Values from experiment

compound	Poisson's ratio (measured)
Bi12GeO20 (cubic, Hill average of single-crystal constants, adiabatic, 295 K)	0.216
Sm	0.274
ZnS	0.27
Ti45Zr20Be35 (amorphous)	0.36
SiO2 (amorphous, synthetic fused silica)	0.16
Hg2Cl2 (tetragonal, isotropic Hill average from single-crystal elastic constants, 298 K)	0.352
TiZrHfBeNi (amorphous)	0.353
Al (polycrystal, rod, 291 K)	0.34
Sn (I41/amd, β (white))	0.332
Al2O3 (ceramic, sintered, porosity below 0.1%)	0.23
Al2O3 (ceramic, 99% alumina, sintered, not fully dense)	0.21
SiC (ceramic, sintered with Al2O3 additive, commercial beta-SiC powder, 298 K)	0.14
Al2O3 (polycrystal, trigonal, 293 K)	0.233
PuO2 (fluorite, 298 K)	0.28
Al2O3 (ceramic, engineering ceramic, density 3.8 g/cm3)	0.22
Fe	0.274
C (Fd-3m, diamond, indenter tip, reference value)	0.07
SiC (α)	0.168
Sm0.20Y0.80S (Fm-3m, NaCl type, along [111])	0.338
Cu (polycrystal, cast)	0.33
In (A6)	0.45
Ta	0.334
MgCO3 (magnesite)	0.247
Al2O3 (ceramic, hexagonal)	0.26